Reported measurements

As measured, Fe2O3 (P-1, ζ (distorted perovskite), to θ-Fe2O3 (Aba2), on compression, 298 K) is found to have a transition pressure of 67 GPa.
MnWO4 (P2/c, wolframite, to triclinic P-1) was studied experimentally, and its transition pressure equals 20.1 GPa.
Hg (γ (orthorhombic), to δ (hcp), approximate, 298 K) was studied experimentally, and its transition pressure equals 37 GPa.
InSe (monoclinic (InSe-II), to tetragonal Hg2Cl2-like I4/mmm (InSe-IV), second order) was studied experimentally, and its transition pressure equals 19 GPa.